| composition | formation enthalpy [kJ/mol], experimental |
|---|---|
| KReO4 (I41/a, 298 K) | -1104 |
| Al0.2Fe0.8 (α, 298 K) | -11 |
| Al2O3 (R-3c, α) | -1676.4 |
| Fe3C (α, 298 K) | 23.01 |
| FeS (α, 298.15 K) | -95.06 |
| LiAlH4 (298.15 K) | -117 |
| Na2CrO4 (298 K) | -1329 |
| Li2S (298 K) | -446 |
| KClO3 | -402 |
| MnS (red form, 298 K) | -199.16 |
| Pt2Si (298 K) | -213 |
| Ag2S (argentite, 298 K) | -29.41 |
| NiSO4(H2O)7 (orthorhombic, 298 K) | -2977 |
| Li22Pb5 | -791 |
| NdS (298 K) | -451.87 |
| NiCl2 (298.15 K) | -304.93 |
| LiCl(H2O) (P42/nmc, tetragonal, 298.15 K) | -712.3 |
| ScI3 (R-3, FeCl3 type, 298 K) | -552 |
| Ca2SiO4 (γ, 298 K) | -2312.6 |
| BaH2 (Pnma, 298 K) | -171 |
| MnSO4 (orthorhombic, 298 K) | -1066 |
| Hg2Br2 | -205 |
| NiTi (Pm-3m, B2, 298.15 K) | -67.7 |
| PbO (298 K) | -217 |
| NaAlO2 (298 K) | -1135.1 |
| MoCl5 (298 K) | -527.4 |
| GaI3 (298 K) | -238.9 |
| KAl3Si3O10(OH)2 (muscovite, Al/Si disordered, 298.15 K) | -5976.8 |
| Na2O (298.15 K) | -414.22 |
| ZrN (298.15 K) | -365.3 |
| GaF3 (298 K) | -1174.9 |
| Cu11Sb2 (η) | -3.37 |